Measurements on Cu1.75Se (polycrystal, depends on grain size, for Cu, 413 to 513 K) yield an activation energy of ionic conduction of 0.14 eV.
By experiment, one obtains for Li5AlO4 (polycrystal, for Li, 393 to 653 K) an activation energy of ionic conduction of 1.2 eV.
By experiment, one obtains for CsBr (573 to 748 K) an activation energy of ionic conduction of 1.28 eV.
By experiment, one obtains for Ca0.65Gd0.35F2.35 (fluorite, for F) an activation energy of ionic conduction of 0.72 eV.
By experiment, one obtains for YBa2Cu3O7 (oxygen-deficient (O7-x, x not stated), from log σT plot, for O) an activation energy of ionic conduction of 1.51 eV.
Measurements on SiO2 (quartz, extrinsic, impurity ions (probably Na, K, Li), in the basal plane) yield an activation energy of ionic conduction of 1.32 eV.
Measurements on LiNbO3 (protonic, congruent, Mn-doped, for H) yield an activation energy of ionic conduction of 1.05 eV.
By experiment, one obtains for CuTeBr (for Cu) an activation energy of ionic conduction of 0.51 eV.
By experiment, one obtains for PbCl2 (613 to 713 K) an activation energy of ionic conduction of 0.89 eV.
Measurements on RbAg4I5 (polycrystal, 293 to 493 K) yield an activation energy of ionic conduction of 0.14 eV.
By experiment, one obtains for Na2CoP1.5As0.5O7 (for Na, 513 to 633 K) an activation energy of ionic conduction of 0.56 eV.
Measurements on CeO1.95 (fluorite, Arrhenius energy for anion transport, for O, 873 to 1373 K) yield an activation energy of ionic conduction of 0.3 eV.
By experiment, one obtains for Cu2HgI4 (powder, β, 288 to 339 K) an activation energy of ionic conduction of 0.39 eV.
By experiment, one obtains for La0.8Sr0.2Ga0.89Mg0.1O3 (ceramic, Ga-deficient, oxygen-deficient, O3-delta, for O) an activation energy of ionic conduction of 0.73 eV.
By experiment, one obtains for Ba2In1.5Ga0.5O5 (brownmillerite, for O) an activation energy of ionic conduction of 1.04 eV.
By experiment, one obtains for Ce0.88Ca0.12O1.88 (Fm-3m, ceramic, fluorite, low-temperature range, associated vacancies, approximate, from sigma T, for O, 573 to 873 K) an activation energy of ionic conduction of 0.92 eV.
Measurements on Ta2O5 (1173 to 1673 K) yield an activation energy of ionic conduction of 1.8 eV.
Measurements on ZnSO4 (powder, pressed powder, 777 to 1034 K) yield an activation energy of ionic conduction of 1.28 eV.
By experiment, one obtains for La0.9Sr0.1Ga0.8Mg0.2O2.85 (R3c, for O) an activation energy of ionic conduction of 0.7 eV.
By experiment, one obtains for La9SmSi6O27 (P63/m, ceramic, apatite, total conductivity including grain boundaries, from sigma*T Arrhenius fit, for O) an activation energy of ionic conduction of 0.82 eV.
By experiment, one obtains for Li6Ge7S17 (amorphous, glass, dc conductivity, for Li) an activation energy of ionic conduction of 0.63 eV.
By experiment, one obtains for Ce0.8Sm0.12Pr0.08O2 (ceramic, total conductivity, oxygen-deficient O2-delta, for O) an activation energy of ionic conduction of 0.77 eV.
By experiment, one obtains for NaNO2 (ferroelectric, Y-cut, approximate value, along Y) an activation energy of ionic conduction of 1 eV.
By experiment, one obtains for Li3PS4 (polycrystal, for Li) an activation energy of ionic conduction of 0.46 eV.